Measured properties

composition, source, density [g/cm³]
"Al2O3 (ceramic, 99.5% pure)", experimental, 3.9
"Sm2Fe17N3 (R-3m, Th2Zn17 type)", experimental, 7.67
"Ni0.942Ti0.058 (polycrystal, 293 K)", experimental, 8.77
"C (graphite, single-crystal graphite fibre)", experimental, 2.25
"CaMgAsO4F (Cc, tilasite)", experimental, 3.77
"InCeS3 (Pbam, orthorhombic)", experimental, 4.78
"S (face-centered orthorhombic, 293 K)", experimental, 2.07
TiSi2 (orthorhombic), experimental, 4.1
NaZr2(PO4)3 (X-ray density), experimental, 3.22
Se0.05Te0.95 (trigonal), experimental, 6.2
"BaCdGeSe4 (orthorhombic, from X-ray cell)", experimental, 5.051
K2PdCl4, experimental, 2.7
"AgHgSI (high-temperature orthorhombic, X-ray density)", experimental, 6.7
"ZrC0.98N0.02 (Fm-3m, polycrystal, NaCl type)", experimental, 6.519
"BaSO4 (Pnma, barytes, from specific gravity of mineral)", experimental, 4.5
"K11(AlO2)11(SiO2)11(H2O)16 (zeolite F (Linde), tetragonal)", experimental, 2.28
"NH4Na(SO4)(H2O)2 (P212121, lecontite, from X-ray cell)", experimental, 1.747
"Pb5Sb6S14 (triclinic, calculated from X-ray cell)", experimental, 5.86
"(NH4)2PtCl6 (Fm-3m, I1_1 cubic)", experimental, 3
"Tl5Sb5As8S22 (P21/c, rebulite, calculated from X-ray cell)", experimental, 4.9
"NbBr4 (orthorhombic, X-ray density)", experimental, 4.77
SbI3 (trigonal), experimental, 4.921
"C (diamond, CVD diamond)", experimental, 3.5
Mg3Bi2 (298 K), experimental, 5.945